Values from experiment

Task: give the experimental result for Pt (1573 K).
Answer: mean surface energy 2.2 J/m²

Q: What mean surface energy has been measured for Sn (in Sn vapour)?
A: 0.685 J/m².